Measured properties

Task: give the experimental result for BaFe3(AsO4)2(OH)5(H2O) (at 589 nm, dussertite).
Answer: refractive index 1.87

Task: give the experimental result for Li2B4O7 (at 365.015 nm, in the basal plane, 298 K).
Answer: refractive index 1.6325

Q: What refractive index has been measured for BaBe2Si2O7 (Pna21, at 589 nm, barylite, least principal value)?
A: 1.69.

Task: give the experimental result for Al2O3 (R-3c, at 589 nm, corundum, single value for birefringent mineral).
Answer: refractive index 1.765

Task: give the experimental result for CuSO4(H2O)5 (at 589 nm, chalcanthite, single value for anisotropic crystal).
Answer: refractive index 1.54

Task: give the experimental result for MgSiO3 (at 589 nm, enstatite, colourless natural crystal, greatest principal value).
Answer: refractive index 1.668

Task: give the experimental result for BeAl2O4 (at 589 nm, chrysoberyl, synthetic alexandrite, Cr-doped, middle principal value).
Answer: refractive index 1.743

Task: give the experimental result for CaSO4 (powder, at 589 nm, single value for birefringent pigment powder).
Answer: refractive index 1.59

Q: What refractive index has been measured for KAlSi3O8 (at 589 nm, orthoclase, middle principal value)?
A: 1.523.

Task: give the experimental result for BeO (long-wavelength electronic limit n_inf, extrapolated, in the basal plane).
Answer: refractive index 1.709

Task: give the experimental result for CaLiAl3BeSi2O10(OH)2 (at 589 nm, bityite, greatest principal value).
Answer: refractive index 1.654

Task: give the experimental result for LiClO4(H2O)3 (at 1064 nm, hexagonal, along c).
Answer: refractive index 1.43

Q: What refractive index has been measured for Mg(UO2)2(PO4)2(H2O)10 (P21/c, at 589 nm, saleeite, middle principal value)?
A: 1.57.

Task: give the experimental result for Y2O3 (film, at 600 nm, polycrystalline film).
Answer: refractive index 1.874

Task: give the experimental result for KF (at 1000 nm, cubic).
Answer: refractive index 1.358

Task: give the experimental result for Cr2O3 (film, at 8000 nm).
Answer: refractive index 2.1

Q: What refractive index has been measured for MgHPO4(H2O)3 (at 589 nm, orthorhombic, least principal value)?
A: 1.517.

Q: What refractive index has been measured for Na2SO4 (at 589 nm, thenardite, mean index)?
A: 1.48.

Q: What refractive index has been measured for CdCO3 (R-3c, at 589 nm, otavite, calcite type, along c)?
A: 1.612.

Task: give the experimental result for Nd2(SO4)3(H2O)8 (monoclinic, single value listed).
Answer: refractive index 1.541

Task: give the experimental result for PbMoO4 (I41/a, at 501.6 nm, tetragonal, in the basal plane).
Answer: refractive index 2.483

Q: What refractive index has been measured for Al2O3 (at 690 nm, ruby, Cr-doped (ruby))?
A: 1.76.

Q: What refractive index has been measured for Pb5(AsO4)3Cl (at 589 nm, apatite, in the basal plane)?
A: 2.147.

Q: What refractive index has been measured for NaNO3 (at 589 nm, rhombohedral, along c)?
A: 1.3361.

Task: give the experimental result for SiO2 (amorphous, at 404.66 nm, fused silica, 299 K).
Answer: refractive index 1.4698

Task: give the experimental result for Na4Ca4Si6O18 (at 589 nm, combeite, along c).
Answer: refractive index 1.598

Task: give the experimental result for C (Fd-3m, diamond, infrared).
Answer: refractive index 2.38

Q: What refractive index has been measured for Sb3Al5O14(OH)2 (at 589 nm, bahianite, greatest principal value)?
A: 1.92.

Q: What refractive index has been measured for CaCO3 (R-3c, at 589 nm, calcite, natural, post-ore stage, in the basal plane)?
A: 1.6585.

Task: give the experimental result for K0.36(NH4)0.64Al(SO4)2(H2O)12 (at 431 nm, alum, relative to air, 287 to 290 K).
Answer: refractive index 1.4685

Q: What refractive index has been measured for Be3Al2Si6O18 (P6/mcc, at 589 nm, beryl, natural emerald, Chivor, Colombia, median, in the basal plane)?
A: 1.577.

Task: give the experimental result for Al2O3 (R-3c, at 694.3 nm, corundum (ruby), doped with 0.05 wt% Cr2O3, along c, 298 K).
Answer: refractive index 1.755